Values from experiment

NaI (crystal at melting point, for Na-I) | measured | bond length 3.35 Å
V3O5 (P2/c, low-temperature monoclinic, V(11)-O(21), third of three, for V-O, 298 K) | measured | bond length 2.1734 Å
NH4HSO4 (P21/c, I, monoclinic, S(1)-O(3), for S-O) | measured | bond length 1.441 Å
Gd2Zr2O7 (Fd-3m, pyrochlore, for Zr-O) | measured | bond length 2.093 Å
PdSe2 (Pbca, PdS2 type, orthorhombic, for Se-Se) | measured | bond length 2.36 Å
Al2Si2O5(OH)4 (P1, kaolinite, mean over octahedral site Al(3), for Al-O) | measured | bond length 1.948 Å
MoCl3 (C2/m, α, shortest of three Mo-Cl distances, for Mo-Cl) | measured | bond length 2.4 Å
Pb2UO2(TeO3)3 (P21/c, uranyl, for U-O) | measured | bond length 1.83 Å
SiP2O7 (AI, mean of six Si-O in SiO6 octahedron, second Si site of symmetry 1, for Si-O) | measured | bond length 1.75 Å
Zn3(BO3)2 (C2/c, monoclinic, Zn(1)-O(1), second bond, for Zn-O) | measured | bond length 2.004 Å
(NH4)2TeCl6 (cubic, for Te-Cl) | measured | bond length 2.54 Å
PbCrO4 (crocoite, mean over CrO4 tetrahedron, for Cr-O) | measured | bond length 1.65 Å
Ba (Im-3m, A2 (body-centered cubic), for Ba-Ba) | measured | bond length 4.343 Å
RbCl (face-centered cubic alkali halide, for Rb-Cl) | measured | bond length 3.27 Å
Al(H2PO4)3 (R-3c, rhombohedral, for Al-O) | measured | bond length 1.887 Å
Ce2TeO2 (average, coordination number 4, for Ce-O) | measured | bond length 2.37 Å